Values from experiment

formula, source, Curie-Weiss temperature [K]
"HoAu (Pm-3m, CsCl type)", experimental, 0
WCl5, experimental, 20
Cs3CoCl5 (Curie-Weiss fit 80-300 K; another study found Curie law), experimental, -8